Experimental results

- Cu (fitted to heat capacity near half the Dulong-Petit value, calorimetric): Debye temperature (lab-measured) 315 K
- (Mo0.6Ru0.4)82B18 (amorphous, metallic glass, calorimetric): Debye temperature (lab-measured) 286 K
- CoF2 (P42/mnm, rutile, from Hill average sound velocities at room temperature, elastic, 298 K): Debye temperature (lab-measured) 428.1 K
- Cr: Debye temperature (lab-measured) 490 K
- ZnP2 (α, tetragonal): Debye temperature (lab-measured) 465 K
- Cr5Si3 (film, from parallel-resistor fit to resistivity curve, resistivity): Debye temperature (lab-measured) 502 K
- Cr (from Cv at about 56-291 K, calorimetric): Debye temperature (lab-measured) 488 K
- Nb (Im-3m, bcc, low-temperature limit, calorimetric): Debye temperature (lab-measured) 277 K
- NaF (approximate high-temperature limit, calorimetric): Debye temperature (lab-measured) 438 K
- C (Fd-3m, diamond, high-temperature value from specific heat, calorimetric): Debye temperature (lab-measured) 1940 K
- Cr (Im-3m, bcc, elastic, 0 K): Debye temperature (lab-measured) 591 K
- Mg: Debye temperature (lab-measured) 410 K